Another example is H2O, with a gap of 7.4 eV. K3Ta3Si2O13 has a gap of 4.1 eV.